KTlO2 (R-3m, α-NaFeO2 type) by measurement -> unit cell a = 3.43 Å, c = 18.3 Å